The valence and conduction bands of GeSe2 are separated by 2.5 eV. It takes 2.57 eV to lift an electron across the bandgap of PbGeS3. For GeNb2, the bandgap is zero. Mn3Ge has no bandgap: it is a metal.